Laboratory data

Measurements on Ag3AsS3 (proustite, unclamped, 20 MHz, in the basal plane, 298 K) yield a static permittivity of 16.5.

Measurements on SiO2 (amorphous, film, LPCVD from SiH4 + O2 at 450 C, contains H) yield a static permittivity of 4.3.

By experiment, one obtains for Al2O3 (R-3c, corundum, at 10^2-10^9 Hz, in the basal plane) a static permittivity of 9.34.

By experiment, one obtains for RbMnF3 (from infrared reflection analysis, 300 K) a static permittivity of 9.02.

Measurements on Pb0.55Ca0.45(Fe0.5Nb0.5)0.99Zr0.01O3 (ceramic, at 3.6 GHz) yield a static permittivity of 90.6.

Measurements on AlN (clamped (constant strain), along c) yield a static permittivity of 10.

By experiment, one obtains for SnTe (Fm-3m, rock salt, 300 K) a static permittivity of 1500.

By experiment, one obtains for Pb0.4Ca0.6(Fe0.5Nb0.5)0.99Zr0.01O3 (ceramic, at 4.2 GHz) a static permittivity of 68.7.

Measurements on Ba2NaNb5O15 (small alternating voltage, along c, 298 K) yield a static permittivity of 51.

Measurements on Al2O3 (circuit substrate, nominal value, used at 3 GHz) yield a static permittivity of 9.9.

By experiment, one obtains for RbHSO4 (orthorhombic, along c) a static permittivity of 10.

By experiment, one obtains for Ba8Ta6MgO24 (ceramic, microwave frequency) a static permittivity of 26.6.